As measured, HfN (fcc) is found to have a melting point of 3380 °C. As measured, Se (red monoclinic, metastable form) is found to have a melting point of 144 °C. As measured, In2Br4 is found to have a melting point of 198 °C. As measured, Cu (Fm-3m, polycrystal, fcc, electrodeposited, 99.8% pure) is found to have a melting point of 1080 °C. As measured, W (rounded to nearest 10 C) is found to have a melting point of 3410 °C. As measured, Na2Te is found to have a melting point of 953 °C. As measured, YB66 is found to have a melting point of 2100 °C. As measured, P (red) is found to have a melting point of 593 °C.